According to lab measurements, PdSb (P63/mmc, NiAs type) has a unit cell of a = 4.078 Å, c = 5.591 Å.